Reported measurements

formula	volume thermal expansion coefficient (lab-measured) [10⁻⁶/K]
TiO2 (rutile, 293 to 673 K)	25.5